TlCl (cubic, 300 K) | measured | thermal conductivity 0.74 W/(m K)